- Cs2Re2Br8 (Pbca, for Re-Re): bond length (experimental) 2.227 Å
- ZrO2 (Fm-3m, fluorite, for Zr-O): bond length (experimental) 2.2 Å
- Nd0.5Sr0.5MnO3 (Imma, powder, orthorhombic perovskite, for Mn-O, 298 K): bond length (experimental) 1.927 Å
- USiO4 (coffinite, mean over SiO4 tetrahedron, for Si-O): bond length (experimental) 1.607 Å
- TaO2 (rutile type, other two of the six M-X bonds, for Ta-O): bond length (experimental) 1.998 Å
- EuSi2 (I41/amd, α-ThSi2 type, high-pressure high-temperature synthesised form, for Eu-Si): bond length (experimental) 3.11 Å
- FeI2 (P-3m1, CdI2 type, for Fe-I): bond length (experimental) 2.88 Å
- K2Mo8O16 (Mo(1)-Mo(2), regular clusters, for Mo-Mo): bond length (experimental) 2.697 Å
- MgCl2 (CdX2 type, for Mg-Cl): bond length (experimental) 2.505 Å
- Cu3Au (cubic, ordered, for Cu-Au): bond length (experimental) 2.65 Å
- LuB12 (Fm-3m, powder, UB12 type, for Lu-B): bond length (experimental) 2.782 Å
- KNb8O14 (mean within Nb6 cluster, for Nb-Nb): bond length (experimental) 2.822 Å
- EuF2 (Fm-3m, fluorite, for Eu-F): bond length (experimental) 2.53 Å
- NbS2Cl2 (C2/m, NbS2Cl2 type, monoclinic, for Nb-S): bond length (experimental) 2.51 Å
- RbHSeO4 (O coordinated by 3 metals only, for Se-O): bond length (experimental) 1.607 Å
- YBa2Cu3O7 (Cu(1)-O(1), for Cu-O): bond length (experimental) 1.94 Å